Measured properties

compound & method & formation enthalpy [kcal/mol] \\
\hline
FeP (298 K) & experiment & -33 \\
LiF (Fm-3m, rock salt) & experiment & -146 \\
Al2O3 (amorphous, 298 K) & experiment & -390 \\
CuSO4(NH3)5 (298 K) & experiment & -328.1 \\
(NH4)2SO4 (298 K) & experiment & -281.9 \\
ZrCl4 (298 K) & experiment & -233 \\
Mo5Si3 (298 K) & experiment & -67 \\
Na2S2O6 (298 K) & experiment & -399.9 \\
SO3 (β) & experiment & -105.2 \\
BaSiO3 (amorphous, glassy, 298 K) & experiment & -376 \\
Be3N2 (α, cubic, 298 K) & experiment & -140.6 \\
Tb2O3 (body-centred cubic, 298.15 K) & experiment & -445.6 \\
ZrF4 (α, 298 K) & experiment & -456.8 \\
Bi2Se3 (298 K) & experiment & -33.5 \\
TaC0.982 & experiment & -33.7 \\
NiP3 (298 K) & experiment & -48 \\
UO3 (hexagonal) & experiment & -291.6 \\
HoAs (298 K) & experiment & -72 \\
Cr2O3(H2O)2 (298 K) & experiment & -441 \\
Ca2Al2O5 (298 K) & experiment & -704 \\
PuC0.9 (298 K) & experiment & -10.9 \\
ZnSb (CdSb type, 298 K) & experiment & -4.55 \\
La2S3 (298 K) & experiment & -306.8 \\
CuBr (F-43m, sphalerite, 298 K) & experiment & -25.1 \\
CaO (298.16 K) & experiment & -152.8 \\
Ni(CNS)2 (thiocyanate, 298 K) & experiment & 22.8 \\
GeO2 (298 K) & experiment & -131.7 \\
UO2Br2 (298 K) & experiment & -276.6 \\
CoO (298 K) & experiment & -55.2 \\
Th(SO4)2(H2O)8 & experiment & -1222.4 \\
NaOH (crystalline II, 298 K) & experiment & -101.99 \\
UO3 (amorphous, 298 K) & experiment & -288.8 \\